Reported measurements

Task: give the experimental result for Al2O3 (ceramic, 99.8% alumina, commercial grade, 298 to 773 K).
Answer: linear thermal expansion coefficient 7.3 10⁻⁶/K

Q: What linear thermal expansion coefficient has been measured for C (Fd-3m, polycrystal, diamond, CVD, 298 K)?
A: 1.1 10⁻⁶/K.